Reported measurements

Task: give the experimental result for MgO (along [110], 293 K).
Answer: longitudinal speed of sound 9.66 km/s

Task: give the experimental result for Zn (polycrystal, textured drawn bar, 15 deg from bar axis).
Answer: longitudinal speed of sound 4.29 km/s

Q: What longitudinal speed of sound has been measured for LiF (Fm-3m, polycrystal, rock salt)?
A: 7.15 km/s.

Task: give the experimental result for KAl3Si3O10(OH)2 (muscovite, average for zero-porosity isotropic aggregate).
Answer: longitudinal speed of sound 5.78 km/s

Task: give the experimental result for Ca (348 K).
Answer: longitudinal speed of sound 4.18 km/s

Q: What longitudinal speed of sound has been measured for CdTe (cubic, along [110], 293 K)?
A: 3.34 km/s.

Q: What longitudinal speed of sound has been measured for AlB12?
A: 11.8 km/s.

Q: What longitudinal speed of sound has been measured for Au (along [110], 293 K)?
A: 3.33 km/s.